BN (hexagonal, in the basal plane) was studied experimentally, and its thermal conductivity equals 300 W/(m K).